Measured properties

In the laboratory, Ni2MnGa (Fm-3m, L2_1 austenite) shows a unit cell of a = 5.82 Å.

According to lab measurements, CdTiO3 (orthorhombic perovskite, 293 K) has a unit cell of a = 10.83 Å, c = 7.62 Å.

According to lab measurements, Ba21(Fe2S4)19 has a unit cell of c = 104.84 Å.

In the laboratory, BaMoO4 (powder, tetragonal, ball-milled 5 h at 500 rpm, 24 nm crystallites) shows a unit cell of a = 5.57 Å, c = 12.8 Å.

In the laboratory, Ta0.81Co2.19 (P63/mmc, MgNi2 type (C36), 27.0 at.% Ta, off-stoichiometric) shows a unit cell of a = 4.73 Å, c = 15.42 Å.

In the laboratory, NdFeO3 (powder, orthorhombic perovskite, 298 K) shows a unit cell of a = 5.47 Å.

In the laboratory, RbBH4 (rock-salt, 298 K) shows a unit cell of a = 7.03 Å.

In the laboratory, BaGa2 (P6/mmm, AlB2 type) shows a unit cell of a = 4.43 Å, c = 5.08 Å.

According to lab measurements, NdRh4P8Ge4 (Im-3, filled skutterudite) has a unit cell of a = 8.18 Å.

According to lab measurements, K2Mg(SO4)2(H2O)6 (picromerite) has a unit cell of a = 9.06 Å, b = 12.26 Å, c = 6.11 Å.

According to lab measurements, Ca3Si6O15(H2O)2 (truscottite, pseudohexagonal cell) has a unit cell of a = 9.72 Å, c = 18.71 Å.

In the laboratory, Pb5(VO4)3I (P63/m, powder, apatite) shows a unit cell of a = 10.41 Å, c = 7.46 Å.

In the laboratory, Ca2.73Na0.65K0.20Al6.31Si11.69O36(H2O)16.66 (levyne) shows a unit cell of a = 13.34 Å, c = 23.01 Å.

In the laboratory, Zn0.89Cd0.11Se0.61Te0.39 (film, epitaxial layer, 298 K) shows a unit cell of a = 5.87 Å.

According to lab measurements, LaNdSrCu2O6 (I4/mmm, powder, La2SrCu2O6 type) has a unit cell of a = 3.85 Å, c = 19.77 Å.

According to lab measurements, RhNiAs (P4/nmm, zaccariniite, Cu2Sb type) has a unit cell of a = 3.55 Å, c = 6.16 Å.

According to lab measurements, NiCl2 (hexagonal cell, 298 K) has a unit cell of a = 3.47 Å.

According to lab measurements, Al(OH)3 (nordstrandite (β'), triclinic) has a unit cell of a = 8.75 Å, b = 5.07 Å, c = 10.24 Å.

In the laboratory, CrS1.48 (P63/mmc, NiAs type, 59.7 at.% S) shows a unit cell of a = 3.43 Å, c = 5.56 Å.

According to lab measurements, ErCrS3 (monoclinic) has a unit cell of a = 5.79 Å, b = 10.68 Å, c = 21.26 Å.

According to lab measurements, Ni52Mn25Ga23 (7M martensite, monoclinic cell in cubic parent axes, gamma 90.5 deg) has a unit cell of a = 6.14 Å, b = 5.78 Å, c = 5.51 Å.

In the laboratory, Ra (bcc) shows a unit cell of a = 5.15 Å.

In the laboratory, Sb2AsS2 (paakkonenite) shows a unit cell of a = 10.75 Å, b = 3.96 Å, c = 12.49 Å.

According to lab measurements, LuC2 (orthorhombic LuC2 type) has a unit cell of a = 12.4 Å, b = 27.3 Å, c = 6.87 Å.

According to lab measurements, SrCl2(H2O)6 (P321, trigonal) has a unit cell of a = 7.96 Å, c = 4.12 Å.

In the laboratory, BaMnO2.91 (P63/mmc, 10H) shows a unit cell of a = 5.65 Å, c = 23.19 Å.

In the laboratory, NaAlSiO4 (polycrystal, calcium ferrite type, quenched to ambient pressure, 298 K) shows a unit cell of c = 2.75 Å.

In the laboratory, CoTe (P63/mmc, NiAs type, nominal composition) shows a unit cell of c = 5.37 Å.

In the laboratory, IrO2 (P42/mnm, rutile) shows a unit cell of a = 4.5 Å, c = 3.15 Å.

In the laboratory, ThSe0.95 (Fm-3m, NaCl type, Th-rich phase limit) shows a unit cell of a = 5.89 Å.

According to lab measurements, PbCa9(PO4)6(OH)2 (P63/m, apatite) has a unit cell of a = 9.47 Å, c = 6.92 Å.

According to lab measurements, Eu (Im-3m, bcc, 298 K) has a unit cell of a = 4.58 Å.